Ni3Se2 (β, incongruent, peritectic) | measured | melting point 800 °C
Mg3(AsO4)2 | measured | melting point 1315 °C
As2S3 (orpiment) | measured | melting point 328 °C
PbS (Fm-3m, NaCl type) | measured | melting point 1113 °C
MnSe | measured | melting point 1460 °C
NdZn (congruent) | measured | melting point 923 °C
GeTe (cubic) | measured | melting point 724 °C
USi2 (I41/amd, ThSi2 type) | measured | melting point 1700 °C